CuGaSnSe4 has a 1.42 eV forbidden gap.

For Sn2SbS2I3, Eg = 1.5 eV.